Measured properties

composition, source, formation enthalpy [kcal/mol]
BeCl2, measured, -123
Fe0.877S (pyrrhotite), measured, -25
BeCl2 (298 K), measured, -118
NaBi (298 K), measured, -16